- SrTiO3 (at 3000 nm): refractive index (measured) 2.2
- NaCl (Fm-3m, at 435.8 nm, rock salt, 291 K): refractive index (measured) 1.6
- Te (at 28000 nm, trigonal (32), in the basal plane, 293 K): refractive index (measured) 4.7
- Si3N4 (amorphous, film, at 630 nm): refractive index (measured) 2
- MgAl2O4 (at 589 nm, spinel): refractive index (measured) 1.7
- K2SiF6 (at 589 nm, hieratite): refractive index (measured) 1.3
- Ge33As12Se55 (amorphous, at 3000 nm): refractive index (measured) 2.5
- Al2O3 (at 1000 nm, in the basal plane, 298 K): refractive index (measured) 1.8
- (NH4)3(ClO4)(CrO4) (at 589 nm, middle principal value): refractive index (measured) 1.7
- NaCl (at 9000 nm, 298 K): refractive index (measured) 1.5
- LiI(H2O)3 (at 589 nm, along c): refractive index (measured) 1.6
- Na2Fe(SO4)2(OH)(H2O)3 (at 589 nm, sideronatrite): refractive index (measured) 1.5
- Na2B4O7(H2O)10 (at 589 nm, borax): refractive index (measured) 1.5
- InSb: refractive index (measured) 4
- Ce2Si2O7 (at 589 nm): refractive index (measured) 1.8
- Si (at 1350 nm): refractive index (measured) 3.5
- Ge (Fd-3m, at 1870 nm, diamond, close to bandgap wavelength): refractive index (measured) 4
- KH2AsO4 (tetragonal, anisotropic crystal): refractive index (measured) 1.6
- Zn4(Si2O7)(OH)2(H2O) (at 589 nm, hemimorphite, anisotropic crystal): refractive index (measured) 1.6
- Mg2B12O20(H2O)15 (at 589 nm, along c): refractive index (measured) 1.5
- NaAl3Si3O10(OH)2 (at 589 nm, paragonite, optically anisotropic): refractive index (measured) 1.6
- Al2OSiO4 (at 589 nm, β, least principal value): refractive index (measured) 1.6
- W (film, at 1100 nm, typical value for PVD metal): refractive index (measured) 3.1
- C0.8H0.2 (amorphous, film, at 2000 nm, a-C:H, 84% sp3): refractive index (measured) 2